Laboratory data

| formula | saturation magnetisation [T], experimental |
|---|---|
| EuO (extrapolated to 0 K, 0 K) | 2.4 |
| Fe (commercially pure iron, 298 K) | 2.2 |
| Gd (P63/mmc, hcp, 0 K) | 2.7 |
| MgO (film, approximate; as-deposited 62 nm polycrystalline film, defect-induced (Mg vacancy) ferromagnetism, not stoichiometric bulk, 300 K) | 0.019 |